Experimental results

Researchers measured Pd and found that its Grüneisen parameter is 2.5. When CaF2 (Fm-3m, fluorite, low-temperature limit) is measured, the Grüneisen parameter is 1.